Values from experiment

- Si (enthalpy of atomization at 25 C, 298 K): cohesive energy (experimental) 450 kJ/mol
- Be (standard sublimation enthalpy): cohesive energy (experimental) 321 kJ/mol
- Li (enthalpy of atomisation at 298.15 K, 298.15 K): cohesive energy (experimental) 159.4 kJ/mol
- Si: cohesive energy (experimental) 450 kJ/mol
- Mg (P63/mmc, hcp): cohesive energy (experimental) 147.79 kJ/mol
- In (tetragonal, standard enthalpy of atomisation): cohesive energy (experimental) 238.5 kJ/mol
- Au (atomisation enthalpy at 25 C, 298 K): cohesive energy (experimental) 368.2 kJ/mol
- Lu (hexagonal close-packed, sublimation enthalpy, 298 K): cohesive energy (experimental) 427.8 kJ/mol
- Zn (hcp, atomization enthalpy at 298 K, 298 K): cohesive energy (experimental) 130.5 kJ/mol
- Na (standard atomization enthalpy at 298 K, not 0 K, 298 K): cohesive energy (experimental) 107.5 kJ/mol
- NaOH (enthalpy of atomisation at 298.15 K, 298.15 K): cohesive energy (experimental) 999.75 kJ/mol
- P (white, standard enthalpy of atomisation, 298 K): cohesive energy (experimental) 315 kJ/mol
- Si (enthalpy of atomisation at 298 K, 298 K): cohesive energy (experimental) 452 kJ/mol
- P (standard enthalpy of atomisation): cohesive energy (experimental) 314.6 kJ/mol
- Zn (standard enthalpy of atomisation at 298 K, 298 K): cohesive energy (experimental) 130.73 kJ/mol
- Ba (enthalpy of atomization at 298 K, 298 K): cohesive energy (experimental) 174 kJ/mol
- Mg (standard enthalpy of sublimation): cohesive energy (experimental) 149 kJ/mol
- Gd (sublimation enthalpy at 25 C, 298 K): cohesive energy (experimental) 397.5 kJ/mol
- Na (standard enthalpy of sublimation to atoms): cohesive energy (experimental) 107 kJ/mol
- Pt (Fm-3m, fcc, enthalpy of formation of monatomic gas): cohesive energy (experimental) 545 kJ/mol
- S (standard enthalpy of atomisation, from standard state): cohesive energy (experimental) 277 kJ/mol
- Na (enthalpy of atomisation at 298.15 K, 298.15 K): cohesive energy (experimental) 107.32 kJ/mol
- Se (heat of atomization at 25 C, 298 K): cohesive energy (experimental) 227 kJ/mol
- K: cohesive energy (experimental) 90.1 kJ/mol
- Ga (atomisation enthalpy at 298 K, 298 K): cohesive energy (experimental) 277 kJ/mol
- Ca (atomisation enthalpy at 298 K, 298 K): cohesive energy (experimental) 178 kJ/mol
- Ga (standard enthalpy of atomisation): cohesive energy (experimental) 277 kJ/mol
- Tc (P63/mmc, hcp, standard enthalpy of atomization, 298 K): cohesive energy (experimental) 677 kJ/mol
- Ir (enthalpy of atomisation at 298.15 K, 298 K): cohesive energy (experimental) 669 kJ/mol
- Si (enthalpy of sublimation at 298 K, 298 K): cohesive energy (experimental) 450 kJ/mol
- W (atomization enthalpy at 298 K, 298 K): cohesive energy (experimental) 849 kJ/mol
- Sn (atomisation enthalpy): cohesive energy (experimental) 303 kJ/mol